Laboratory data

Experiments find that Sn (α, density-of-states) has a hole mass of 0.2 m_e.
Experiments find that Ge (300 K) has a hole mass of 0.23 m_e.
Experiments find that PbTe (p-type, band edge, L-point ellipsoid, transverse, 1.2 to 4.2 K) has a hole mass of 0.022 m_e.
Experiment gives GaAs (density-of-states, 300 K) a hole mass of 0.52 m_e.
Experiments find that GaAs (F-43m, zincblende, density-of-states, 298 K) has a hole mass of 0.55 m_e.
Experiments find that Ge (magnetic field parallel to [110], heavy holes, 4 K) has a hole mass of 0.35 m_e.
Experiments find that GaN (P63mc, wurtzite, light hole, in the basal plane) has a hole mass of 0.51 m_e.
Experiments find that HgCr2Se4 (Fd-3m, spinel, p-type, 298 K) has a hole mass of 0.3 m_e.